- TiC: melting point (measured) 3170 °C
- Na2CO3(H2O)7 (incongruent): melting point (measured) 35.37 °C
- Na2SO4(H2O)10: melting point (measured) 34 °C
- Zn(BO2)2: melting point (measured) 980 °C
- CoBr2: melting point (measured) 687 °C
- Mo3Ge: melting point (measured) 1749 °C
- In2O3: melting point (measured) 1900 °C
- MoSi2 (I4/mmm, C11b, MoSi2 type): melting point (measured) 2050 °C
- SiO2 (cristobalite, approximate value): melting point (measured) 1700 °C
- Ba3ThCl10 (incongruent): melting point (measured) 650 °C
- UAl3 (incongruent): melting point (measured) 1350 °C
- Al (99.99% pure): melting point (measured) 660 °C
- B16H20: melting point (measured) 99 °C
- Lu2SiO5 (C2/c): melting point (measured) 2150 °C
- InBr3 (approximate): melting point (measured) 436 °C
- Na2ZnGe2S6 (monoclinic, incongruent): melting point (measured) 650 °C
- TlF3 (under F2 pressure): melting point (measured) 550 °C
- Fe2Cl6(H2O)4 (congruent): melting point (measured) 73.5 °C
- Pt (ccp): melting point (measured) 1769.3 °C
- Ti: melting point (measured) 1688 °C
- Pr(NO3)3(H2O)6: melting point (measured) 56 °C
- ZnSm2S4: melting point (measured) 1395 °C
- Rb2MnCl4 (incongruent): melting point (measured) 462 °C
- LuB4 (tetragonal): melting point (measured) 2550 °C